SiC (polymer-derived fibre, 293 K) | lab-measured | Young's modulus 440 GPa
Ti (polycrystal, commercially pure 99.5 wt%, annealed, 298 K) | lab-measured | Young's modulus 102 GPa
Cu (high purity, without considerable cold work) | lab-measured | Young's modulus 115 GPa
Ta (body-centered cubic, 1273 K) | lab-measured | Young's modulus 152 GPa
Al2O3 (ceramic, 1366 K) | lab-measured | Young's modulus 380 GPa
C (graphite, along a) | lab-measured | Young's modulus 1015 GPa
C (Fd-3m, diamond, indenter tip) | lab-measured | Young's modulus 1141 GPa
Si (film, polysilicon film, earlier processing run, best fit to measured resonant frequencies) | lab-measured | Young's modulus 140 GPa